Measured properties

Experiment gives MnIn0.3Cr1.7S4 (Fd-3m, spinel, at 10 kOe, 4.2 K) a saturation moment per atom of 0.121 μB.
Experiment gives Fe (0 K) a saturation moment per atom of 2.219 μB.
Experiment gives TbMn2Si2 (I4/mmm, powder, ThCr2Si2 type, at 20 kOe, 4.2 K) a saturation moment per atom of 1.12 μB.
Experiment gives BaFe18O27 (P63/mmc, W, 0 K) a saturation moment per atom of 0.609 μB.
Experiment gives CrO2 (film, epitaxial on TiO2, 5 K) a saturation moment per atom of 0.67 μB.
Experiment gives LaMn2Ge2 (I4/mmm, powder, ThCr2Si2 type, at 20 kOe, 4.2 K) a saturation moment per atom of 0.6 μB.
Experiments find that Ni (bulk) has a saturation moment per atom of 0.56 μB.
Experiment gives HoOs2 a saturation moment per atom of 2 μB.
Experiment gives Nd(Co0.45Fe0.55)9Si2 (I41/amd) a saturation moment per atom of 1.353 μB.
Experiment gives Ni (fcc, total moment, extrapolated to 0 K, 0 K) a saturation moment per atom of 0.62 μB.
Experiment gives Fe (extrapolated to 0 K, 0 K) a saturation moment per atom of 2.221 μB.
Experiments find that Gd2Fe17C2.5 (R-3m, Th2Zn17 type, C content approximate, 4.2 K) has a saturation moment per atom of 0.935 μB.
Experiment gives CuCr2Se3.6Br0.4 (at 10 kOe, 4 K) a saturation moment per atom of 0.711 μB.
Experiment gives Fe3O4 (Fd-3m, spinel, just above Verwey transition, 116 K) a saturation moment per atom of 0.561 μB.
Experiments find that Li1.05Fe0.85Ti1.1O4 (spinel, annealed) has a saturation moment per atom of 0.0357 μB.
Experiment gives BaFe12O19 (hexagonal, low temperature) a saturation moment per atom of 0.622 μB.
Experiment gives Gd2Fe14BH4.4 (at 2 T, 4.2 K) a saturation moment per atom of 1.04 μB.
Experiments find that Co2TiSi (at 4.2 or 5 K) has a saturation moment per atom of 0.49 μB.
Experiment gives Pr0.6Nd0.4Al2 (4.2 K) a saturation moment per atom of 0.827 μB.
Experiment gives Dy0.6Pr0.4Co5 a saturation moment per atom of 0.55 μB.
Experiment gives Fe2P0.67As0.33 a saturation moment per atom of 1 μB.
Experiment gives DyFe1.6Mn0.4 (Fd-3m, powder, C15 (MgCu2 type), 4.2 K) a saturation moment per atom of 1.88 μB.
Experiments find that Mn1.75Zn0.25SnO4 (Fd-3m, spinel, average Mn valence 2.1, 0 K) has a saturation moment per atom of 0.0714 μB.
Experiment gives YNi3 a saturation moment per atom of 0.03 μB.
Experiments find that YFe11Ti (I4/mmm, ThMn12 type, 293 K) has a saturation moment per atom of 1.28 μB.
Experiments find that Tb1.98Y1.02Fe5O12 (garnet, spontaneous, extrapolated to zero field, along [111], 4.2 K) has a saturation moment per atom of 0.4442 μB.
Experiment gives Mn1.3V1.7O4 (Fd-3m, spinel) a saturation moment per atom of 0.2 μB.
Experiments find that Fe0.945Pd0.055 has a saturation moment per atom of 2.19 μB.
Experiments find that Ni45Co5Mn36.7In13.3 (polycrystal, austenite, field-induced ferromagnetic austenite phase, in pulsed high field, 4.2 K) has a saturation moment per atom of 1.68 μB.
Experiment gives Fe4N (Pm-3m, γ') a saturation moment per atom of 1.8 μB.
Experiments find that GdZn (printed per Gd atom) has a saturation moment per atom of 3.75 μB.
Experiments find that HoCo4B (at 5 T, 4.2 K) has a saturation moment per atom of 1.02 μB.